Laboratory data

- Rb (at zero wave vector): bulk plasmon energy (experimental) 3.4 eV